Reported measurements

[measured] KAlSi2O6 (leucite, 298 K): standard entropy = 180 J/(mol K)
[measured] USb2 (tetragonal, 298.15 K): standard entropy = 141.46 J/(mol K)
[measured] PbSO4 (298 K): standard entropy = 148 J/(mol K)
[measured] NaCl (298 K): standard entropy = 72.9 J/(mol K)
[measured] Pr2O3 (298 K): standard entropy = 158.68 J/(mol K)
[measured] Fe3O4 (magnetite): standard entropy = 145.3 J/(mol K)
[measured] TaCl5 (298 K): standard entropy = 233.92 J/(mol K)
[measured] Na2CO3(H2O)7 (298 K): standard entropy = 422 J/(mol K)
[measured] CaSO4(H2O)2 (298 K): standard entropy = 194.1 J/(mol K)
[measured] Ir (cubic): standard entropy = 35 J/(mol K)
[measured] CaMg(CO3)2 (298.15 K): standard entropy = 155.18 J/(mol K)
[measured] MnS (α, cubic, 298 K): standard entropy = 78 J/(mol K)
[measured] TlSe (α, 298.15 K): standard entropy = 103 J/(mol K)
[measured] NaCl (298 K): standard entropy = 72.38 J/(mol K)
[measured] Sb2O4 (orthorhombic): standard entropy = 127 J/(mol K)
[measured] NH4I (Fm-3m, rock-salt (B1), 298 K): standard entropy = 113 J/(mol K)